compound, source, Schottky barrier for holes [eV]
"GaAs (p-type, typical value, with Au)", measured, 0.4
AgGaSe2 (with Ag), measured, 0.79
"ZnSe (p-type, with Au)", measured, 1.2
"HfO2 (film, insulator valence band top to Pt Fermi level, with Pt, 298 K)", measured, 2.8
"SiC (P63mc, 1.2e+16 carriers per cm³, 4H, p-type, with Au, 300 K)", measured, 1.35
"Si (approximate, hole injection from Al contact on etched high-resistivity n-type wafer, with Al)", measured, 0.55
"C (Fd-3m, (001) face, diamond, vacuum annealed up to 1200 C, with Au)", measured, 0.57
Si (with ErSi2), measured, 0.8
"SiC (P63mc, 6H, p-type, contact deposited at 900 C, with WC, 473 K)", measured, 1.91
"GaP (p-type, with Au)", measured, 0.715
"BaHf0.5Ti0.5O3 (film, with TiN)", measured, 3.3
"GaAs (vacuum-cleaved surface, with Ag, 77 K)", measured, 0.44
"Ge (interface Fermi level relative to valence band maximum, with Au)", measured, 0.07
"Al0.48In0.52As (1.4e+16 carriers per cm³, p-type, Ti/Pt/Au contact stack, with Ti)", measured, 0.757
"MoTe2 (thin flake, using measured gap of 0.82 eV, with Pd)", measured, 0.4
"GaAs (typical value, clean interface, zero field, with Au, 300 K)", measured, 0.42